Measured properties

composition & method & superconducting temperature [K] \\
\hline
Bi2Sr2CaCu2O8 (film, 2212, zero resistance, approximate, annealed film on MgO) & experiment & 70 \\
Ta0.35Nb0.35Hf0.1Zr0.1Ti0.1 (film, bcc, 100 nm thick film) & experiment & 2.69 \\